When HgS (F-43m, metacinnabar, 298.15 K) is measured, the formation enthalpy is -46.7 kJ/mol. When HgO (yellow, 298 K) is measured, the formation enthalpy is -90.21 kJ/mol. Researchers measured BaH2 (298 K) and found that its formation enthalpy is -189.9 kJ/mol. Researchers measured FeWO4 (298 K) and found that its formation enthalpy is -1155 kJ/mol.